Reported measurements

Experiments find that Mg2SiO4 (ceramic, at 9-16 GHz, 97.3% dense) has a static permittivity of 7.
Experiments find that KGaGe3O8 (C2/m, ceramic, at ~13 GHz) has a static permittivity of 6.2.
Experiment gives Ge (low temperature) a static permittivity of 15.8.
Experiments find that AlN (P63mc, wurtzite, in the basal plane) has a static permittivity of 8.3.